Measured properties

compound	heat of fusion (measured) [kJ/mol]
Ni	17.04
K2S	16.15
Ag (fcc)	10.89
NH3 (solid)	5.65
Zn	7.3
Fe	13.77
Ba(OH)2	16
Ne (cubic)	0.34
N2 (solid)	0.722
ScF3 (hexagonal)	62.8
Pu (ε)	2.83
ErCl3	32.635